NiMnSb is metallic, so its energy gap is 0 eV.

The energy gap of Ni₁₂P₅ is 0 eV, as it is metallic.